Measured properties

Li2B4O7 (clamped (constant strain), along c) | experimental | static permittivity 8.07
ZnS (hexagonal (6mm), unclamped, in the basal plane) | experimental | static permittivity 8.7
(NH4)2SO4 (small alternating voltage, along a, 298 K) | experimental | static permittivity 10
PbNb2O6 (ceramic, K-tungsten bronze, orthorhombic, free (constant stress), poled, along poling direction) | experimental | static permittivity 225
SiO2 (quartz, in the basal plane) | experimental | static permittivity 4.73
CaSO4(H2O)2 (powder, gypsum, 60 Hz, 250 mesh powder in liquid) | experimental | static permittivity 6.83
Y2BaCu0.2Ni0.8O5 (ceramic, microwave frequency) | experimental | static permittivity 13.8
Pb(Mg0.24Nb0.48Ti0.28)O3 (perovskite, eps33, constant stress, [011]-poled polydomain, along [011], 298 K) | experimental | static permittivity 3873
HCl (solid, below the 98 K orientational transition) | experimental | static permittivity 2.5
CaTiO3 (Pnma, ceramic, orthorhombic perovskite, microwave frequency) | experimental | static permittivity 160
CdSe (P63mc, wurtzite, in the basal plane) | experimental | static permittivity 8.75
HIO3 (α, along c) | experimental | static permittivity 8.1
Al2O3 (film, at 1 MHz, RF sputtered at 150 C, Al:O 0.68) | experimental | static permittivity 9.96
KNbO3 (mm2, eps33, clamped, along c) | experimental | static permittivity 24
LiTaO3 (clamped (constant strain), along a) | experimental | static permittivity 41
TiO2 (P42/mnm, rutile, along c) | experimental | static permittivity 183